Measured properties

Experiment gives Cu24Pb26Ag9Cl62(OH)48 (Pm-3m, boleite, specific gravity) a density of 5 g/cm³.

Experiments find that Ca12Al2Si18O51(H2O)18 (tacharanite) has a density of 2.3 g/cm³.

Experiment gives CaAl2O4 (monoclinic, 298 K) a density of 3 g/cm³.

Experiment gives NH4F (hexagonal) a density of 1 g/cm³.